Reported measurements

MgO by measurement -> breakdown field 12 MV/cm